Experiment gives Ba6C60 (bcc) a unit cell of a = 11.171 Å. Experiment gives UGaPt (P-62m, Fe2P type) a unit cell of a = 7.063 Å.